Q: What melting point has been measured for SmCrO3 (perovskite, congruent)?
A: 2300 °C.

Task: give the experimental result for Fe3O4 (Fd-3m, magnetite).
Answer: melting point 1590 °C